Reported measurements

compound, source, Young's modulus [GPa]
"Ti (unalloyed commercial titanium, 473 K)", measured, 95.5
"Al2O3 (R-3c, alpha, ruby, 0.75% Cr2O3, 1273 K)", measured, 311
Rb, measured, 2.7
"Al2O3 (polycrystal, α, 10 μm fiber, about 99% alumina, 0.1 μm grains)", measured, 380
"SiC (whisker, along its axis)", measured, 620
"SiC (whisker, tensile along whisker axis)", measured, 483
"TiC (average value, 298 K)", measured, 462
"NiAl (Pm-3m, B2 (CsCl type), along [100])", measured, 95.1